Laboratory data

formula	Debye temperature (measured) [K]
B2O3 (amorphous, glass, elastic)	279.1
Pr (hexagonal, low-temperature value)	152
InSb (F-43m, sphalerite, equivalent Debye temperature from Cv at T, calorimetric, 200 K)	222
PbTe (calorimetric)	130
Mo (calorimetric)	360
Tb (P63/mmc, α, hcp)	173
Y (from measurements near half the Debye temperature)	230
N2 (solid, from data near half the Debye temperature, calorimetric)	70
Dy (calorimetric, 293 K)	155
ZnTe (F-43m, zincblende)	250
Al (from elastic constants, elastic)	399
Pd (low-temperature limit, data above 1 K, calorimetric)	273